## Pb (at 488 nm)
Experimental results
refractive index: 1.67

## CuGaSe2 (at 1000 nm, along c)
Experimental results
refractive index: 2.8513

## CdTe (at 10000 nm)
Experimental results
refractive index: 2.676

## NaAlSiO4 (at 589 nm, low carnegieite, triclinic, least principal value)
Experimental results
refractive index: 1.509

## CaSiO3 (at 589 nm, wollastonite, greatest principal value)
Experimental results
refractive index: 1.636

## Ba3La(TaO4)3 (at 589 nm, least principal value)
Experimental results
refractive index: 2.021

## (NH4)2SiF6 (Fm-3m, at 589 nm, cryptohalite, natural material)
Experimental results
refractive index: 1.369

## MgFe6Si8O22(OH)2 (at 589 nm, grunerite, greatest principal value)
Experimental results
refractive index: 1.729

## CuCl (F-43m, zincblende)
Experimental results
refractive index: 2

## NH4H2PO4 (at 546 nm, in the basal plane)
Experimental results
refractive index: 1.52

## Lu2O3 (film, at 500 nm)
Experimental results
refractive index: 2.02

## Ga(OH)3 (Im-3, söhngeite)
Experimental results
refractive index: 1.736

## CaB3O3(OH)5(H2O)4 (P21/c, at 589 nm, inyoite, least principal value)
Experimental results
refractive index: 1.492

## CuO (tenorite, blue light, middle principal value)
Experimental results
refractive index: 3.18

## PbCO3 (at 589 nm, cerussite, greatest principal value)
Experimental results
refractive index: 2.078

## Pb2ScTaO6 (at 700 nm, perovskite)
Experimental results
refractive index: 2.443

## Ga (at 436 nm, solid, melted between cover glasses and recrystallised)
Experimental results
refractive index: 1.26

## AsS (at 589 nm, realgar, least principal value)
Experimental results
refractive index: 2.53

## KLiMg2Si4O10F2 (at 589 nm, taeniolite, middle principal value)
Experimental results
refractive index: 1.57

## ZnS (film, mid-infrared coating material)
Experimental results
refractive index: 2.22

## Al2(PO4)F2(OH)(H2O)7 (Fddd, at 589 nm, fluellite, natural, Pleystein, least principal value)
Experimental results
refractive index: 1.489

## TiO2 (Pbca, at 589 nm, brookite, yellow light, middle principal value)
Experimental results
refractive index: 2.586

## K2GeF6 (at 589 nm, middle principal value)
Experimental results
refractive index: 1.383

## Na22K(SO4)9(CO3)2Cl (P63/m, at 589 nm, hanksite, in the basal plane)
Experimental results
refractive index: 1.481

## PbO (P4/nmm, at 589 nm, litharge, in the basal plane)
Experimental results
refractive index: 2.665

## Ca2MgSi2O7 (at 589 nm, akermanite, single listed index)
Experimental results
refractive index: 1.633

## LiIO3 (at 532 nm, along c)
Experimental results
refractive index: 1.748

## S (at 589 nm, biaxial crystal, least principal value)
Experimental results
refractive index: 1.95

## Ag (at 193 nm)
Experimental results
refractive index: 1.028

## CaTiSiO5 (at 589 nm, sphene (titanite), greatest principal value)
Experimental results
refractive index: 2.034

## Na4Sn5O2S10(H2O)18 (at 589 nm, average index)
Experimental results
refractive index: 1.8

## KAl2(PO4)2F(H2O)4 (at 589 nm, greatest principal value)
Experimental results
refractive index: 1.533